{"formula": "CeVO3 (distorted perovskite, V sublattice)", "source": "experimental", "Néel temperature [K]": 136}